The accepted value for the gap of Zn3(PS4)2 is about 3.3 eV.

Sm4GaSbS9 possesses a gap of around 2.23 eV.